{"formula": "Cu (representative value for magnet conductor, 77 K)", "source": "experimental", "thermal conductivity [W/(cm K)]": 5.5}
{"formula": "W (low-temperature maximum of pure metal, 8 K)", "source": "experimental", "thermal conductivity [W/(cm K)]": 85}
{"formula": "AgCl (221.3 K)", "source": "experimental", "thermal conductivity [W/(cm K)]": 0.013}
{"formula": "Al2O3 (ceramic, Al23 HF grade)", "source": "experimental", "thermal conductivity [W/(cm K)]": 0.35}
{"formula": "InP (polycrystal, n-type, n = 6.3e16 cm-3 at 77 K, 298 K)", "source": "experimental", "thermal conductivity [W/(cm K)]": 0.68}
{"formula": "CaF2 (318.7 K)", "source": "experimental", "thermal conductivity [W/(cm K)]": 0.091}
{"formula": "Fe (293 K)", "source": "experimental", "thermal conductivity [W/(cm K)]": 0.81}
{"formula": "B6As (crystal orientation not reported, 300 K)", "source": "experimental", "thermal conductivity [W/(cm K)]": 1.2}
{"formula": "ThO2 (polycrystal, recommended, 99.5% pure, 98% dense, 1800 K)", "source": "experimental", "thermal conductivity [W/(cm K)]": 0.025}
{"formula": "Ga (along b, 273.2 K)", "source": "experimental", "thermal conductivity [W/(cm K)]": 0.88}
{"formula": "Cu (fcc, 298 K)", "source": "experimental", "thermal conductivity [W/(cm K)]": 3.9}
{"formula": "ZnS (230 K)", "source": "experimental", "thermal conductivity [W/(cm K)]": 0.39}
{"formula": "Mg2Ge", "source": "experimental", "thermal conductivity [W/(cm K)]": 0.063}
{"formula": "Nb (1400 K)", "source": "experimental", "thermal conductivity [W/(cm K)]": 0.7}
{"formula": "GaSb (F-43m, zincblende)", "source": "experimental", "thermal conductivity [W/(cm K)]": 0.4}
{"formula": "Ru (hcp, 298 K)", "source": "experimental", "thermal conductivity [W/(cm K)]": 1.2}
{"formula": "Al2O3 (R-3c, corundum, along 60 degrees to c, 957.2 K)", "source": "experimental", "thermal conductivity [W/(cm K)]": 0.087}
{"formula": "Ta (2000 K)", "source": "experimental", "thermal conductivity [W/(cm K)]": 0.64}
{"formula": "Cr3C2 (298 K)", "source": "experimental", "thermal conductivity [W/(cm K)]": 0.21}
{"formula": "BeO (ceramic, ceramic of density 2.8 g/cm3, 298 K)", "source": "experimental", "thermal conductivity [W/(cm K)]": 1.6}
{"formula": "Ho (along b, 298 K)", "source": "experimental", "thermal conductivity [W/(cm K)]": 0.14}
{"formula": "Ni (high-purity specimen, 600 K)", "source": "experimental", "thermal conductivity [W/(cm K)]": 0.66}
{"formula": "Ta (2973 K)", "source": "experimental", "thermal conductivity [W/(cm K)]": 0.67}
{"formula": "Cd (P63/mmc, hcp, along a)", "source": "experimental", "thermal conductivity [W/(cm K)]": 1}